Q: What cohesive energy has been measured for Os (P63/mmc, A3, heat of sublimation at 298 K, 298 K)?
A: 188 kcal/mol.

Q: What cohesive energy has been measured for Al (standard sublimation enthalpy)?
A: 76 kcal/mol.

Q: What cohesive energy has been measured for Sb (enthalpy of atomization at 298.15 K, 298 K)?
A: 63 kcal/mol.

Q: What cohesive energy has been measured for Pr (heat of sublimation at 298 K, 298 K)?
A: 89 kcal/mol.

Q: What cohesive energy has been measured for Cs (enthalpy of atomisation at 298 K, not 0 K, 298.15 K)?
A: 19 kcal/mol.

Q: What cohesive energy has been measured for B (sublimation enthalpy at 25 °C, 298 K)?
A: 136 kcal/mol.

Q: What cohesive energy has been measured for Sn (heat of atomization at 300 K, 300 K)?
A: 72 kcal/mol.

Q: What cohesive energy has been measured for Am (enthalpy of atomisation at 298 K, 298 K)?
A: 63 kcal/mol.

Task: give the experimental result for Nd (enthalpy of formation of gaseous atoms at 298 K, 298 K).
Answer: cohesive energy 77 kcal/mol

Q: What cohesive energy has been measured for RbBr (298 K)?
A: 142 kcal/mol.

Task: give the experimental result for RbF (Fm-3m, rock-salt).
Answer: cohesive energy 170 kcal/mol

Q: What cohesive energy has been measured for Hg (solid)?
A: 15 kcal/mol.

Task: give the experimental result for Pb (evaporation energy).
Answer: cohesive energy 47 kcal/mol

Q: What cohesive energy has been measured for InP (atomization energy per formula unit)?
A: 146 kcal/mol.

Q: What cohesive energy has been measured for C (graphite, heat of sublimation to atoms at 298 K, 298 K)?
A: 171 kcal/mol.

Q: What cohesive energy has been measured for Zn (heat of atomization at 298 K, 298 K)?
A: 31 kcal/mol.